Values from experiment

Measurements on ScF3 (ReO3 type, for Sc-F) yield a bond length of 2 Å. By experiment, one obtains for UPTe (Cm, for U-Te, 120 K) a bond length of 3.2 Å. Measurements on LiAlSi2O6 (C2, α-spodumene, mean, M1 site, for Al-O) yield a bond length of 1.9 Å. By experiment, one obtains for Pd80Ge20 (amorphous, for Pd-Pd) a bond length of 2.8 Å. By experiment, one obtains for PrOCl (P4/nmm, PbFCl type, for Pr-O) a bond length of 2.4 Å. Measurements on Fe2Al8.67O6(OH)2(SiO4)4 (C2/m, staurolite, tetrahedral Fe, for Fe-O) yield a bond length of 2 Å. By experiment, one obtains for Ca0.75Dy0.25S1.125 (Fm-3m, powder, NaCl type, mean cation-S distance, cation vacancies, prepared at 1200 C, for (Ca,Dy)-S) a bond length of 2.8 Å. Measurements on AgI (zincblende or wurtzite, for Ag-I) yield a bond length of 2.8 Å.